Values from experiment

Experiment gives Cl (Cl type, solid chlorine, measurement temperature uncertain) a unit cell of a = 6.24 Å, b = 4.48 Å, c = 8.26 Å.